Experimental results

Q: What unit cell has been measured for TmMnO3 (P63cm, hexagonal)?
A: a = 6.09 Å, c = 11.37 Å.

Task: give the experimental result for Hg (β, tetragonal, 77 K).
Answer: unit cell a = 4 Å, c = 2.83 Å

Q: What unit cell has been measured for Sr2(Ta0.88Nb0.12)2O7 (300 K)?
A: a = 3.96 Å, b = 27.11 Å, c = 5.69 Å.

Q: What unit cell has been measured for Sr(Sr0.5Os0.5)O3 (tetragonal perovskite)?
A: a = 8.32 Å, c = 8.12 Å.

Q: What unit cell has been measured for In4Ni7 (low-temperature, mP22)?
A: a = 7.4 Å, b = 4.26 Å, c = 10.46 Å.

Q: What unit cell has been measured for Xe (Fm-3m, Cu type, solid, below -111.758 C)?
A: a = 6.35 Å.

Task: give the experimental result for InN (F-43m, film, zincblende).
Answer: unit cell a = 4.99 Å

Task: give the experimental result for BaTiO3 (cubic, at the cubic-tetragonal transition temperature).
Answer: unit cell a = 4.01 Å